Reported measurements

When Ag0.9947Sb0.0053 (for Ag, 973 to 1173 K) is measured, the activation energy of diffusion is 43.5 kcal/mol.

Researchers measured TiN (Fm-3m, polycrystal, rock-salt, chemical diffusion, for N, 1473 to 1723 K) and found that its activation energy of diffusion is 66.7 kcal/mol.

When Ni (Fm-3m, fcc, for Ni, 1143 to 1521 K) is measured, the activation energy of diffusion is 66.8 kcal/mol.

When Al0.972Zn0.028 (polycrystal, for Zn, 613 to 893 K) is measured, the activation energy of diffusion is 27.97 kcal/mol.

When Cu0.855Al0.145 (polycrystal, for Cu, 1073 to 1313 K) is measured, the activation energy of diffusion is 51.1 kcal/mol.

When Al2O3 (polycrystal, for Al, 1943 to 2178 K) is measured, the activation energy of diffusion is 114 kcal/mol.

Researchers measured Zr (polycrystal, β, for Cr, 1153 to 1373 K) and found that its activation energy of diffusion is 41 kcal/mol.

Researchers measured Co0.0525Ni0.9475 (polycrystal, for C, 873 to 1173 K) and found that its activation energy of diffusion is 37 kcal/mol.

Researchers measured Ni (for H, 653 to 1263 K) and found that its activation energy of diffusion is 8.1 kcal/mol.

Researchers measured Cu0.7Ni0.2Zn0.1 (for Zn, 1073 to 1173 K) and found that its activation energy of diffusion is 45 kcal/mol.

When Pd0.98V0.02 (for T) is measured, the activation energy of diffusion is 5.7 kcal/mol.

Researchers measured Tl (α, for Tl, along c, 408 to 503 K) and found that its activation energy of diffusion is 22.9 kcal/mol.

When Ti (Im-3m, β (bcc), low-temperature range of non-Arrhenius data, for Mo, 1173 to 1523 K) is measured, the activation energy of diffusion is 43 kcal/mol.

Researchers measured Ni (polycrystal, for Fe, 1223 to 1643 K) and found that its activation energy of diffusion is 60.4 kcal/mol.

When Zn0.9911Ag0.0089 (for Ag, in the basal plane, 593 to 688 K) is measured, the activation energy of diffusion is 28.01 kcal/mol.

Researchers measured Fe0.9Pd0.1 (polycrystal, for Fe, 1373 to 1523 K) and found that its activation energy of diffusion is 66.3 kcal/mol.

When CdO (for O, 913 to 1093 K) is measured, the activation energy of diffusion is 93 kcal/mol.

Researchers measured Fe (Fm-3m, polycrystal, γ, for Fe, 1444 to 1634 K) and found that its activation energy of diffusion is 67.86 kcal/mol.

Researchers measured InAs (F-43m, zinc blende, for Zn, 873 to 1173 K) and found that its activation energy of diffusion is 27 kcal/mol.

Researchers measured Ag0.935Cd0.065 (for Ag, 773 to 1173 K) and found that its activation energy of diffusion is 42.61 kcal/mol.

Researchers measured H2O (ice, tritium tracer, for H) and found that its activation energy of diffusion is 13.5 kcal/mol.

Researchers measured Ti (polycrystal, β, first of two Arrhenius terms, for Sn, 1223 to 1873 K) and found that its activation energy of diffusion is 31.6 kcal/mol.

When Ti (β, for Fe, 1273 to 1473 K) is measured, the activation energy of diffusion is 31.3 kcal/mol.

Researchers measured Al (polycrystal, for Nd, 723 to 903 K) and found that its activation energy of diffusion is 25 kcal/mol.

Researchers measured Zr (α, chemical diffusion, average over directions, for O, 673 to 873 K) and found that its activation energy of diffusion is 51.78 kcal/mol.

Researchers measured Pd0.85Cu0.15 (for T) and found that its activation energy of diffusion is 5.5 kcal/mol.

When ThO2 (Fm-3m, polycrystal, fluorite, normal (Fickian) diffusion stage, Rn-222 from Ra-226 built into the lattice, for Rn) is measured, the activation energy of diffusion is 93 kcal/mol.

When Pb (for Ag) is measured, the activation energy of diffusion is 15.2 kcal/mol.

Researchers measured Ni0.74Fe0.26 (Fe percentage not stated as atomic or weight, for Ni, 1087 to 1473 K) and found that its activation energy of diffusion is 49.7 kcal/mol.

When Sn (for Ag, along [001], 398 to 505 K) is measured, the activation energy of diffusion is 12.3 kcal/mol.

Researchers measured Se (polycrystal, for Zn) and found that its activation energy of diffusion is 6.7 kcal/mol.

When Zn (for In, along c, 544 to 686 K) is measured, the activation energy of diffusion is 19.1 kcal/mol.